Q: What unit cell has been measured for WO3 (tetragonal)?
A: a = 5.25 Å, c = 3.92 Å.

Q: What unit cell has been measured for Zn3BPO7 (monoclinic)?
A: a = 9.72 Å, b = 12.72 Å, c = 4.87 Å.

Q: What unit cell has been measured for PbGa6Te10 (rhombohedral)?
A: c = 17.72 Å.

Task: give the experimental result for (NH4)6P4O13(H2O)2.
Answer: unit cell a = 13.43 Å, b = 11.87 Å, c = 6.52 Å

Task: give the experimental result for MgH2 (P42/mnm, rutile, 298 K).
Answer: unit cell a = 4.52 Å, c = 3.02 Å

Task: give the experimental result for KH2PO4 (tetragonal, 298 K).
Answer: unit cell a = 7.45 Å, c = 6.97 Å

Q: What unit cell has been measured for InAs (298 K)?
A: a = 6.06 Å.

Q: What unit cell has been measured for K2Se3?
A: a = 7.69 Å, b = 10.41 Å, c = 7.72 Å.

Q: What unit cell has been measured for ScAg4 (I4/m, powder, MoNi4 type (D1a))?
A: a = 6.57 Å, c = 4.07 Å.

Task: give the experimental result for Fe2N (ζ).
Answer: unit cell a = 4.83 Å, b = 5.52 Å, c = 4.43 Å

Q: What unit cell has been measured for Lu3InN (cubic)?
A: a = 4.67 Å.

Task: give the experimental result for HoFe10Mo2 (I4/mmm, ThMn12 type).
Answer: unit cell a = 8.52 Å, c = 4.79 Å